NbN | measured | superconducting temperature 13 K